Experimental results

CsTlO2 (R-3m, α-NaFeO2 type) by measurement -> unit cell a = 3.39 Å, c = 20.8 Å
SnP (P-3m1, hexagonal) by measurement -> unit cell a = 4.392 Å, c = 6.04 Å
CaAl2SiO6 (tschermakite, diopside type) by measurement -> unit cell a = 9.615 Å, b = 8.661 Å, c = 5.272 Å
LaS (cubic) by measurement -> unit cell a = 5.854 Å
Ag2HgSnS4 (wurtzite-stannite) by measurement -> unit cell b = 7.026 Å
Sr(Cr0.67Re0.33)O3 (Fm-3m, (NH4)3FeF6 structure, ordered perovskite) by measurement -> unit cell a = 8.01 Å
LaH2 (face-centred cubic) by measurement -> unit cell a = 5.663 Å
Mn3(PO4)2(H2O)4 (metaswitzerite) by measurement -> unit cell a = 8.496 Å, b = 13.173 Å, c = 17.214 Å
CaFe3O(Si2O7)(OH) (ilvaite, orthorhombic, high-temperature form, above 70 C) by measurement -> unit cell a = 13.005 Å, b = 8.818 Å, c = 5.853 Å
Hf2InC (211 MAX phase) by measurement -> unit cell a = 3.3 Å, c = 14.73 Å
Ca2SiO4 (I4/mmm, α_HP) by measurement -> unit cell a = 3.564 Å, c = 11.66 Å
Cu2ZnSnSe4 (powder) by measurement -> unit cell a = 5.702 Å, c = 11.352 Å
Na2B4O7(H2O)10 (borax) by measurement -> unit cell a = 12.197 Å, b = 10.674 Å
Ca(Cr0.5Re0.5)O3 (perovskite, orthorhombic) by measurement -> unit cell a = 5.38 Å, b = 7.67 Å, c = 5.47 Å
ErNi9In2 (P4/mbm, YNi9In2 type) by measurement -> unit cell a = 8.19 Å, c = 4.801 Å
Th(NO3)4(H2O)5 (orthorhombic) by measurement -> unit cell a = 11.191 Å, b = 22.889 Å, c = 10.579 Å
NbN (Fm-3m, NaCl type) by measurement -> unit cell a = 4.37 Å
ScCl3 (R-3, DO5) by measurement -> unit cell a = 6.39 Å, c = 17.82 Å
CaMnSiO4 (glaucochroite (olivine), 298 K) by measurement -> unit cell a = 4.91 Å, b = 11.15 Å, c = 6.49 Å
CoSi2 (Fm-3m, CaF2 type) by measurement -> unit cell a = 5.37 Å
MnCsPO4 (NH4LiSO4-type framework) by measurement -> unit cell a = 9.575 Å, b = 9.128 Å, c = 5.595 Å
SiC (F-43m, 3C, 300 K) by measurement -> unit cell a = 4.359 Å
Cu2CdSiS4 (orthorhombic) by measurement -> unit cell a = 7.598 Å, b = 6.486 Å, c = 6.258 Å
K4Na5Al3B21O47H13 (298 K) by measurement -> unit cell a = 11.626 Å, b = 20.972 Å
FeSe2 (marcasite type (ferroselite), 298 K) by measurement -> unit cell a = 4.804 Å
Mg10Si3O14(OH)4 (superhydrous phase B, 473 K) by measurement -> unit cell a = 5.116 Å, b = 14.027 Å, c = 8.74 Å
Co0.8Fe2O3.3F0.7 (Fd-3m, spinel) by measurement -> unit cell a = 8.383 Å
Sr(Ni0.5Mo0.5)O3 (tetragonal perovskite) by measurement -> unit cell a = 3.924 Å, c = 3.947 Å
NH4NO3 (P42, tetragonal P4_2) by measurement -> unit cell a = 7.98 Å, c = 9.78 Å
Ca8Y2P6O26 (apatite) by measurement -> unit cell a = 9.37 Å, c = 6.84 Å
Cs2PdCl4 (P4/mmm, tetragonal) by measurement -> unit cell a = 7.438 Å, c = 4.656 Å
HfW2 (Fd-3m, MgCu2 type) by measurement -> unit cell a = 7.556 Å